Laboratory data

## KH2PO4 (along c, 300 K)
Measured results
linear thermal expansion coefficient: 42.4 10⁻⁶/K

## Mn (293 K)
Measured results
linear thermal expansion coefficient: 26.1 10⁻⁶/K

## Cu (CDA 101 copper)
Measured results
linear thermal expansion coefficient: 17.3 10⁻⁶/K

## SiC (ceramic, sintered with small B and C additions, 298 to 1273 K)
Measured results
linear thermal expansion coefficient: 4 10⁻⁶/K